Reported measurements

Al2O3 (sapphire, nominal over transparency range) was studied experimentally, and its refractive index equals 1.76. As measured, BaO (Fm-3m, rock salt) is found to have a refractive index of 1.93. As measured, Mg2Al4Si5O18 (at 589 nm, α-indialite (high-temperature hexagonal, beryl type), along c) is found to have a refractive index of 1.524. As measured, CsDy(SO4)2(H2O)4 (P21/c, at 665 nm, greatest principal value) is found to have a refractive index of 1.554. As measured, AgCl (at 589 nm, chlorargyrite, cubic) is found to have a refractive index of 2.07. As measured, Ag (film, at 330 nm) is found to have a refractive index of 0.282. Al2O3 (at 1000 nm, sapphire, 298 K) was studied experimentally, and its refractive index equals 1.7557. SiO2 (at 589 nm, high (β) quartz, average over directions, high-temperature form) was studied experimentally, and its refractive index equals 1.54. KBr (film, near-infrared) was studied experimentally, and its refractive index equals 1.536. PbSO4 (Pnma, at 589 nm, anglesite, middle principal value) was studied experimentally, and its refractive index equals 1.882. MgO (at 589.3 nm, 293 K) was studied experimentally, and its refractive index equals 1.7373. CaCl2(H2O)6 (P-31m, at 589 nm, trigonal, in the basal plane) was studied experimentally, and its refractive index equals 1.5504.